In the laboratory, LiNbO3 (at 1060 nm, in the basal plane) shows a refractive index of 2.225.
In the laboratory, Na0.6Ca0.4Al1.4Si2.6O8 (at 589 nm, low-temperature plagioclase (andesine), greatest principal value) shows a refractive index of 1.557.
According to lab measurements, Al2SiO5 (P-1, at 589 nm, kyanite, middle principal value) has a refractive index of 1.724.
According to lab measurements, KLaSiO4 (at 589 nm, hexagonal, in the basal plane) has a refractive index of 1.867.
In the laboratory, SiC (at 1248 nm, hexagonal, in the basal plane) shows a refractive index of 2.573.
In the laboratory, Sn3O(OH)2Cl2 (at 589 nm, abhurite, approximate, negligible birefringence) shows a refractive index of 2.06.
According to lab measurements, Zn(ClO4)2(H2O)6 (at 589 nm, middle principal value) has a refractive index of 1.508.
In the laboratory, Rh (at 6000 nm, bulk) shows a refractive index of 8.
According to lab measurements, BaAl2Si2O8 (at 671 nm, paracelsian, middle principal value) has a refractive index of 1.5793.
In the laboratory, Mg3Si4O10(OH)2 (at 589 nm, talc, middle principal value) shows a refractive index of 1.589.
According to lab measurements, Cu (at 633 nm) has a refractive index of 0.2487.
In the laboratory, SnSe2 (at 589 nm, least principal value) shows a refractive index of 2.88.
In the laboratory, GaSb (at 1700 nm) shows a refractive index of 4.
In the laboratory, BaAl2(PO4)2(OH)2 (at 589 nm, jagowerite, middle principal value) shows a refractive index of 1.693.
According to lab measurements, Sr0.5Ba0.5Nb2O6 (at 630 nm, in the basal plane) has a refractive index of 2.31.
In the laboratory, SiC (moissanite) shows a refractive index of 2.69.
In the laboratory, Fe7Si8O22(OH)2 (C2/m, at 589 nm, grunerite, greatest principal value) shows a refractive index of 1.73.
In the laboratory, NaAlSi2O6 (at 589 nm, jadeite, birefringent, single value) shows a refractive index of 1.67.
In the laboratory, SiC (at 590 nm, wurtzite) shows a refractive index of 2.648.
In the laboratory, GaAs (at 1367 nm, 293 K) shows a refractive index of 3.4101.
According to lab measurements, CsH2AsO4 (at 633 nm, in the basal plane) has a refractive index of 1.572.
According to lab measurements, ThSiO4 (P21/c, at 589 nm, huttonite, synthetic, least principal value) has a refractive index of 1.9.
According to lab measurements, CsI (Tl-doped scintillator, emission peak 540 nm) has a refractive index of 1.8.
In the laboratory, Al4(PO4)3(OH)3 (at 589 nm, trolleite, least principal value) shows a refractive index of 1.619.
According to lab measurements, ZnO (at 589 nm, hexagonal, in the basal plane, 298 K) has a refractive index of 2.008.
According to lab measurements, Ca10(PO4)6(OH)2 (at 589 nm, hydroxyapatite, natural crystal, in the basal plane) has a refractive index of 1.6452.
According to lab measurements, AlO(OH) (Pnma, at 589 nm, diaspore, middle principal value) has a refractive index of 1.722.
According to lab measurements, SiO2 (amorphous, film) has a refractive index of 1.5.
In the laboratory, CsCl (at 300 nm) shows a refractive index of 1.712.
According to lab measurements, CaB2Si2O8 (Pnma, at 589 nm, danburite, middle principal value) has a refractive index of 1.6332.
According to lab measurements, ZnS (α) has a refractive index of 2.4.
According to lab measurements, MnSiO3 (at 589 nm, rhodonite, greatest principal value) has a refractive index of 1.739.